| composition | unit cell, measured |
|---|---|
| NaAlSi3O8 (albite) | a = 8.1 Å, b = 12.9 Å, c = 7.2 Å |